Si (at 207 nm) by measurement -> extinction coefficient 2.91
InAs (F-43m, at 619.9 nm, zincblende) by measurement -> extinction coefficient 0.634
TiO2 (film, at 640 nm, 280 nm thick, substrate at 250 C) by measurement -> extinction coefficient 0.004
V (at 488 nm) by measurement -> extinction coefficient 3.3